Researchers measured Mn3Al2Si3O12 and found that its melting point is 1470 K. When Ag4ZnGe2S7 (incongruent (peritectic)) is measured, the melting point is 853 K. When Fe61Al39 (Pm-3m, B2) is measured, the melting point is 1660 K. Researchers measured Al2O3 (corundum) and found that its melting point is 2326 K. Researchers measured Ca2MgSi2O7 and found that its melting point is 1735 K. Researchers measured BeAl2O4 (Pnma, chrysoberyl, Cr-doped (alexandrite)) and found that its melting point is 2143 K. Researchers measured TiN and found that its melting point is 3480 K. Researchers measured DyB66 (uncertainty 100 K) and found that its melting point is 2423 K. When Os (P63/mmc, hcp) is measured, the melting point is 3306 K. Researchers measured MoO3 (MoO3 type) and found that its melting point is 1068 K. When KMgF3 (perovskite) is measured, the melting point is 1413 K. When GdAlO3 (approximate) is measured, the melting point is 2343 K. When CrF5 is measured, the melting point is 307.15 K. When CuAlS2 is measured, the melting point is 1570 K. Researchers measured WCl6 (I) and found that its melting point is 554.6 K. When MnS (cubic, column does not distinguish melting from decomposition) is measured, the melting point is 1889 K.